## CeSb (type I or IA)
Measured results
magnetic order: antiferromagnetic